[lab-measured] Mg2Si (300 K): linear thermal expansion coefficient = 13.96 10⁻⁶/K
[lab-measured] MgF2 (in the basal plane, 100 K): linear thermal expansion coefficient = 1.4 10⁻⁶/K
[lab-measured] Ag3SbS3 (pyrargyrite, along c, 298 K): linear thermal expansion coefficient = -1.2 10⁻⁶/K
[lab-measured] Cd (293 to 373 K): linear thermal expansion coefficient = 33 10⁻⁶/K